Researchers measured K2SO4 (small crystals, 303 K) and found that its density is 2.6574 g/cm³.
Researchers measured Ni0.9305Ti0.0695 (polycrystal, 293 K) and found that its density is 8.67 g/cm³.
Researchers measured SiO2 (amorphous, film, plasma deposited) and found that its density is 2.3 g/cm³.
Researchers measured BeLiP (P4/nmm, anti-PbFCl type) and found that its density is 1.98 g/cm³.
When TiB2 (polycrystal, purity > 98%, 296 K) is measured, the density is 4.5 g/cm³.
Researchers measured CuI (marshite, 298 K) and found that its density is 5.62 g/cm³.
Researchers measured La (at STP) and found that its density is 6.15 g/cm³.
When MoO2 (P21/c, tugarinovite, calculated from X-ray cell) is measured, the density is 6.58 g/cm³.
When Pb2P2Se6 (monoclinic) is measured, the density is 6.13 g/cm³.
When AgPb6.6Sb5.4S15 (chukotkaite, monoclinic, calculated from X-ray cell) is measured, the density is 6.255 g/cm³.
When Sm(OH)3 is measured, the density is 5.25 g/cm³.
Researchers measured AmOCl (P4/nmm) and found that its density is 8.95 g/cm³.
Researchers measured HgCl2 (orthorhombic) and found that its density is 5.53 g/cm³.
When Al (99.5% purity, 293 K) is measured, the density is 2.71 g/cm³.
When Cu (heat-exchanger construction material) is measured, the density is 8.96 g/cm³.
When NaCaAlF6(H2O) (P21/c, thomsenolite, X-ray density from measured cell) is measured, the density is 2.99 g/cm³.
Researchers measured SiO2 (high cristobalite (cubic), phase stable at 1470-1723 C) and found that its density is 2.229 g/cm³.
When PdSi (Pnma, MnP type) is measured, the density is 7.62 g/cm³.
When Mn5H2(PO4)4(H2O)4 (hureaulite, monoclinic, specific gravity of mineral) is measured, the density is 3.19 g/cm³.
Researchers measured HoB2 (AlB2 type, calculated from lattice constants) and found that its density is 8.8 g/cm³.
When Ti3Zn2O8 (ordered spinel) is measured, the density is 4.52 g/cm³.
When Ca3Fe2(SiO4)3 (Ia-3d, andradite, approximate, near-pure mineral, from specific gravity) is measured, the density is 3.83 g/cm³.
Researchers measured ZnO (zincite, specific gravity, natural mineral) and found that its density is 5.7 g/cm³.
Researchers measured KMnCl3(H2O)2 (P-1) and found that its density is 2.22 g/cm³.